Reported measurements

Experiment gives SiO2 (amorphous, for O2) an activation energy of diffusion of 113 kJ/mol.
Experiment gives Ti0.976Fe0.024 (for Fe, 1273 to 1573 K) an activation energy of diffusion of 172 kJ/mol.
Experiment gives Co0.524Ga0.476 (polycrystal, for Ga, 1256 to 1386 K) an activation energy of diffusion of 310 kJ/mol.
Experiment gives Ta (low hydrogen concentration, for D) an activation energy of diffusion of 15 kJ/mol.